Measured properties

compound	refractive index (experimental)
KCl (Fm-3m, at 546 nm, sylvite)	1.5
Ca(OH)2 (at 589 nm, hexagonal, along c, 298 K)	1.5
Co(ClO4)2(H2O)6 (at 589 nm)	1.5
CaCO3 (Pnma, at 589 nm, aragonite, least principal value, 291 K)	1.5
Pr2(MoO4)3 (at 589 nm, in the basal plane)	2
Ba2Ce(CO3)3F (at 589 nm, middle principal value)	1.7
Mg2Al4Si5O18 (at 589 nm, cordierite, hexagonal, along c)	1.5
NaBe4SbO7 (P63mc, at 589 nm, swedenborgite, along c)	1.8
PbCl2 (at 589 nm, middle principal value)	2.2
S (at 589 nm, native sulfur, biaxial, greatest principal value)	2.2
Pt (at 633 nm)	2.3
AgI (at 589 nm, iodyrite, least principal value)	2.2
Ca3Cr2Si3O12 (at 589 nm, uvarovite)	1.9
LiNbO3 (at 633 nm, rhombohedral, 3m, in the basal plane)	2.3
NH4H2PO4 (at 1500 nm, relative to vacuum, along c, 298 K)	1.5
Na3AlF6 (at 589 nm, cryolite, single value)	1.3
SiO2 (at 488 nm, in the basal plane)	1.6
MgSO4 (at 589 nm, orthorhombic, 298 K)	1.6
RbBr (at 2000 nm, cubic)	1.5
CaMgPO4F (C2/c, at 589 nm, isokite, least principal value)	1.6
KLiMg2Si4O10F2 (at 589 nm, taeniolite, least principal value)	1.5
CaMoO4 (I41/a, at 589 nm, powellite, pink synthetic, presumably rare-earth doped, in the basal plane)	2
NaAlSiO4 (at 589 nm, carnegieite, middle principal value)	1.5
BaB2O4 (in the basal plane)	1.7
Ca4MgAl4(PO4)6(OH)4(H2O)12 (C2, at 589 nm, montgomeryite, greatest principal value)	1.6
CaMg0.931Ti0.069Al0.137Si1.863O6 (at 589 nm, clinopyroxene, least principal value)	1.7
BaB2O4 (at 532 nm, α, in the basal plane)	1.7
BaCa2Al6Si9O30(H2O)2 (at 589 nm, armenite, least principal value)	1.6
InSb (film, at 1000 nm)	4.3
BeAl2O4 (at 589 nm, chrysoberyl, synthetic alexandrite, Cr-bearing, least principal value)	1.7
SiO2 (film, antireflection coating material)	1.5
CaCO3 (R-3c, at 257 nm, calcite, in the basal plane)	1.8